As measured, H3PO4 (monoclinic) is found to have a formation enthalpy of -1280 kJ/mol.
As measured, CuSO4(H2O)3 (monoclinic, 298 K) is found to have a formation enthalpy of -1680 kJ/mol.
NH3OHCl (P21/c, 298 K) was studied experimentally, and its formation enthalpy equals -310 kJ/mol.
As measured, HgS (cinnabar, 298 K) is found to have a formation enthalpy of -53 kJ/mol.
As measured, LiMgAlH6 is found to have a formation enthalpy of -186 kJ/mol.
NbC0.7 (298 K) was studied experimentally, and its formation enthalpy equals -117 kJ/mol.
NaSCN was studied experimentally, and its formation enthalpy equals -171 kJ/mol.
As measured, Ti5O9 (298 K) is found to have a formation enthalpy of -4320 kJ/mol.
EuCl3 was studied experimentally, and its formation enthalpy equals -976 kJ/mol.
As measured, CaO (Fm-3m, NaCl type, 298 K) is found to have a formation enthalpy of -635 kJ/mol.
CoS2 (Pa-3, cattierite, 298 K) was studied experimentally, and its formation enthalpy equals -140 kJ/mol.
As measured, Bi2(SeO3)3 (mean of two calorimetric determinations, 298.15 K) is found to have a formation enthalpy of -1400 kJ/mol.